{"formula": "PbMg0.5Nb0.5O2.75 (ceramic, perovskite, at 1 kHz, relaxor, nominal composition, 298 K)", "source": "experimental", "static permittivity": 4460}
{"formula": "SiO2 (amorphous, at 9.4 GHz, 873 K)", "source": "experimental", "static permittivity": 3.9}
{"formula": "K2SO4 (orthorhombic, static (infinite wavelength), along b)", "source": "experimental", "static permittivity": 5.7}
{"formula": "Ba0.80Pb0.08Ca0.12TiO3 (ceramic, poled ceramic, along poling axis (eps33))", "source": "experimental", "static permittivity": 600}
{"formula": "ZnS (hexagonal 6mm, constant stress (free), along c)", "source": "experimental", "static permittivity": 8.7}
{"formula": "C (Fd-3m, diamond, CVD diamond)", "source": "experimental", "static permittivity": 5.6}
{"formula": "Ba3(Zr0.15Ni0.0375Zn0.9125Ta1.900)O9 (ceramic, perovskite, microwave frequency)", "source": "experimental", "static permittivity": 31}
{"formula": "SiO2 (amorphous, synthetic quartz glass, at 1 MHz, 298 K)", "source": "experimental", "static permittivity": 4}